Values from experiment

In the laboratory, ZnS (film, at 700 nm, evaporated layer) shows a refractive index of 2.33.
According to lab measurements, ZnTe (F-43m, at 690 nm, zincblende) has a refractive index of 2.93.
According to lab measurements, BaF2 (infrared window data) has a refractive index of 1.45.
According to lab measurements, ZnO (P63mc, at 589 nm, zincite, greatest principal value) has a refractive index of 2.029.
In the laboratory, TiO2 (P42/mnm, at 435.8 nm, rutile, in the basal plane) shows a refractive index of 2.853.
According to lab measurements, Ba(UO2)2(PO4)2(H2O)6 (at 589 nm, uranocircite, biaxial sample, greatest principal value) has a refractive index of 1.623.
In the laboratory, Y3Al5O12 (Ia-3d, at 589 nm, garnet) shows a refractive index of 1.832.
According to lab measurements, TlI (Pm-3m, at 589 nm, CsCl type, approximate) has a refractive index of 2.78.
According to lab measurements, BaTiO3 (average index, visible) has a refractive index of 2.4.
In the laboratory, K2H(IO3)2Cl (at 530 nm, along a, 298 K) shows a refractive index of 1.7.
According to lab measurements, MnSiO3 (at 589 nm, rhodonite, natural mineral, Pajsberg, may contain Ca, least principal value) has a refractive index of 1.72.
According to lab measurements, ZnO (at 800 nm, in the basal plane) has a refractive index of 1.96.
In the laboratory, CsIn(SO4)2(H2O)12 (at 656 nm, alum, relative to air, 290 to 295 K) shows a refractive index of 1.4628.
According to lab measurements, CaCO3 (aragonite, listed as extraordinary, least principal value) has a refractive index of 1.535.
According to lab measurements, AlPO4(H2O)2 (P21/c, at 589 nm, metavariscite, least principal value) has a refractive index of 1.551.
According to lab measurements, Ca0.8Fe1.2Si2O6 (at 589 nm, clinopyroxene, greatest principal value) has a refractive index of 1.762.
In the laboratory, MgCaSiO4 (at 589 nm, monticellite, mean index) shows a refractive index of 1.66.
In the laboratory, K1.65(NH4)0.35SO4 (Pnma, at 589 nm, taylorite, approximate composition, least principal value) shows a refractive index of 1.5008.
According to lab measurements, BeAlSiO4(OH) (at 589 nm, euclasite, middle principal value) has a refractive index of 1.655.
In the laboratory, ZnSO4(H2O)7 (at 486 nm, least principal value) shows a refractive index of 1.462.
In the laboratory, MgSiO3 (at 589 nm, clinoenstatite, single value for anisotropic crystal) shows a refractive index of 1.66.
In the laboratory, Si3N4 (amorphous, 298 K) shows a refractive index of 2.05.
In the laboratory, Mg(BO2)2 (at 589 nm, greatest principal value) shows a refractive index of 1.66.
In the laboratory, CaBePO4(OH) (at 589 nm, hydroxyl-herderite, brown natural crystal, 0.20% F, least principal value) shows a refractive index of 1.61.